Experimental results

## Y2Fe17N2.5
Measured results
saturation moment per atom: 1.77 μB

## FeTi3S6 (saturation moment, per intercalated metal atom)
Measured results
saturation moment per atom: 0.21 μB

## Tb1.156Fe4B4 (magnetisation in 1.8 T, 4.2 K)
Measured results
saturation moment per atom: 0.382 μB

## Co2TiSn (5 K)
Measured results
saturation moment per atom: 0.492 μB

## CdV0.2Cr1.8S4 (Fd-3m, spinel)
Measured results
saturation moment per atom: 0.757 μB

## PuFe2 (Fd-3m, C15 Laves (MgCu2 type))
Measured results
saturation moment per atom: 0.767 μB

## Eu0.96Fe4Sb12 (filled skutterudite, printed per Eu)
Measured results
saturation moment per atom: 0.289 μB

## Fe3O4 (magnetite)
Measured results
saturation moment per atom: 0.6 μB

## Cu2MnSn (Heusler)
Measured results
saturation moment per atom: 1.02 μB

## NdFe8.57Co1.43SiC0.5 (I41/amd, powder, BaCd11 type, 4.2 K)
Measured results
saturation moment per atom: 1.402 μB

## TbFe10V2 (I4/mmm, ThMn12 type, 4.2 K)
Measured results
saturation moment per atom: 0.609 μB

## DyFe10V2 (5 K)
Measured results
saturation moment per atom: 0.518 μB

## LaCo2P2 (tetragonal)
Measured results
saturation moment per atom: 0.156 μB

## Fe3Ge (P63/mmc, Ni3Sn type (D019), extrapolated to 0 K)
Measured results
saturation moment per atom: 1.65 μB

## Tm (field-induced ferromagnetic state at 85.4 kOe, not zero-field ferrimagnetic moment, 4.2 K)
Measured results
saturation moment per atom: 7.14 μB

## ErAl2 (4.2 K)
Measured results
saturation moment per atom: 2.35 μB

## GdNi2 (Fd-3m, C15 Laves (MgCu2 type))
Measured results
saturation moment per atom: 2.37 μB

## CoPd3
Measured results
saturation moment per atom: 0.84 μB

## Fe (Im-3m, bcc, 0 K)
Measured results
saturation moment per atom: 2.217 μB

## YCo12B6 (R-3m, SrNi12B6 type, 77 K)
Measured results
saturation moment per atom: 0.289 μB

## Fe (Im-3m, bcc)
Measured results
saturation moment per atom: 2.217 μB

## Ce3Fe27.5V1.5H6.5 (C2/m, powder, 4.2 K)
Measured results
saturation moment per atom: 1.35 μB

## MnFeF5(H2O)2 (powder, spontaneous moment, low temperature)
Measured results
saturation moment per atom: 0.192 μB

## LiHoF4 (scheelite, 4.2 K)
Measured results
saturation moment per atom: 1.16 μB